Reported measurements

## Be3Al2Si6O18 (beryl, along c, 298 K)
Experimental results
thermal conductivity: 5.48 W/(m K)

## Nb2SnC (300 K)
Experimental results
thermal conductivity: 17 W/(m K)

## MnCl2(H2O)4 (approximate, near the Neel temperature, liquid helium range)
Experimental results
thermal conductivity: 60 W/(m K)

## TiC0.88 (295 K)
Experimental results
thermal conductivity: 18 W/(m K)